Q: What static permittivity has been measured for LiNbO3 (along 36° Y)?
A: 39.

Task: give the experimental result for Pb0.60Ba0.40Nb2O6 (ceramic, poled piezoelectric ceramic, eps33 along poling axis).
Answer: static permittivity 1500

Q: What static permittivity has been measured for BiB3O6 (C2, α, component eps11, constant stress, 298 K)?
A: 12.

Task: give the experimental result for InI (298 K).
Answer: static permittivity 26

Task: give the experimental result for H2O (ice, 91 K).
Answer: static permittivity 3

Q: What static permittivity has been measured for ZrSiO4 (zircon, 293 K)?
A: 12.

Task: give the experimental result for InN (P63mc, wurtzite).
Answer: static permittivity 14

Task: give the experimental result for Bi12SiO20 (unclamped).
Answer: static permittivity 56

Task: give the experimental result for CaZr0.987Ti0.013O3 (ceramic, at 5 GHz, 293 K).
Answer: static permittivity 30

Q: What static permittivity has been measured for GeSe (along c, 298 K)?
A: 26.

Task: give the experimental result for Al2O3 (at 10 GHz, substrate).
Answer: static permittivity 9.7

Task: give the experimental result for LiNbO3 (along 163° from Y, rotated about X).
Answer: static permittivity 43